Experiments find that Mo0.885W0.115 has a melting point of 2640 °C.

Experiment gives Se (hexagonal) a melting point of 219 °C.

Experiment gives V a melting point of 1902 °C.

Experiments find that Nd (β (bcc)) has a melting point of 1024 °C.

Experiment gives VO (cubic, defect NaCl type) a melting point of 1790 °C.

Experiments find that SeO3 has a melting point of 118.5 °C.

Experiment gives CoSi2 a melting point of 1327 °C.

Experiments find that U3Si2 (ε, tetragonal) has a melting point of 1665 °C.

Experiment gives SiF4 (above 1 atm sublimation point) a melting point of -90 °C.

Experiment gives Mg a melting point of 655 °C.

Experiments find that Mo (approximate) has a melting point of 2620 °C.

Experiment gives Al (A5L conductor grade) a melting point of 658 °C.